GaN (P63mc, wurtzite, for Ga-N) by measurement -> bond length 1.957 Å
YbB6 (Pm-3m, CaB6 type, within B6 octahedron, for B-B) by measurement -> bond length 1.753 Å
K4Nb6Cl18 (bridging Cl, for Nb-Cl) by measurement -> bond length 2.49 Å
U2N2Sb (I4/mmm, U2N2Sb type, for U-N) by measurement -> bond length 2.27 Å
KF (Fm-3m, rock-salt, for K-F, 0 K) by measurement -> bond length 2.67 Å
LaN2 (made by shock-driven decomposition of LaNO3, for N-N) by measurement -> bond length 1.31 Å
NiSb (P63/mmc, NiAs type, for Ni-Sb) by measurement -> bond length 2.6 Å
P4O10 (R3c, H-form, rhombohedral, unshared (terminal) oxygen, first of two distinct bonds, for P-O) by measurement -> bond length 1.41 Å
FeSiO3 (orthopyroxene, mean over M1 octahedral site, for Fe-O) by measurement -> bond length 2.145 Å
U2N2P (P-3m1, Ce2O2S type, for U-N, 4 K) by measurement -> bond length 2.28 Å
IBr (intramolecular bond, for I-Br) by measurement -> bond length 2.524 Å
Ti6Sn5 (P63/mmc, α, hP22, for Ti-Sn) by measurement -> bond length 2.635 Å
IrSb3 (Im-3, skutterudite, for Ir-Sb) by measurement -> bond length 2.617 Å
GaAs (F-43m, zincblende, for Ga-As) by measurement -> bond length 2.435 Å
Tl2Mo9S11 (shortest Mo-Mo, within Mo3 triangle of Mo12 cluster, for Mo-Mo) by measurement -> bond length 2.658 Å
FeCr2S4 (Fd-3m, powder, daubreelite, tetrahedral site, for Fe-S) by measurement -> bond length 2.322 Å
UAu2Si2 (I4/mmm, ThCr2Si2 type, for U-Au) by measurement -> bond length 3.322 Å
La (P63/mmc, hexagonal closest packed (A3), shorter of two near-neighbour distances, for La-La) by measurement -> bond length 3.727 Å
NbSe3 (P21/m, NbSe3 type, monoclinic, Nb III-Se(8), cap, for Nb-Se) by measurement -> bond length 2.75 Å
LaAgOS (P4/nmm, for La-S) by measurement -> bond length 3.25 Å
K3B3O6 (R-3c, K-O(1), two bonds, for K-O) by measurement -> bond length 2.835 Å
MoO3 (shortest of six distances in distorted octahedron, for Mo-O) by measurement -> bond length 1.67 Å
AuZn (Pm-3m, CsCl type, for Au-Zn) by measurement -> bond length 2.72 Å
CsDyP2O7 (P21/c, shortest of six Dy-O bonds, for Dy-O) by measurement -> bond length 2.207 Å